Reported measurements

## Mn3ZnN (Pm-3m, cubic)
Measured results
Néel temperature: 183 K

## Sr2CoIrO6 (double perovskite, upper of two magnetic transitions)
Measured results
Néel temperature: 120 K

## CrTiO3 (R-3c, corundum)
Measured results
Néel temperature: 135 K

## Fe0.69Mn0.31 (cubic)
Measured results
Néel temperature: 435 K

## TbCo2B2 (first-order transition)
Measured results
Néel temperature: 15.5 K

## PrBa2Cu3O6.5 (Pr sublattice ordering, approximate oxygen content)
Measured results
Néel temperature: 11 K

## CuCrS2 (phase II, Cu ordered on half of the tetrahedral sites)
Measured results
Néel temperature: 36 K

## DyMnO3 (hexagonal)
Measured results
Néel temperature: 68 K

## FeO(OH) (powder, goethite (α), particle size 2000 A)
Measured results
Néel temperature: 365 K

## FePO4
Measured results
Néel temperature: 25 K

## Cr (bcc)
Measured results
Néel temperature: 311.5 K

## MnAu2
Measured results
Néel temperature: 373 K

## UPdIn
Measured results
Néel temperature: 20 K

## Ce2PtGa12 (P4/nbm)
Measured results
Néel temperature: 7 K

## Cs3C60 (A15)
Measured results
Néel temperature: 46 K

## CoO (cubic)
Measured results
Néel temperature: 291 K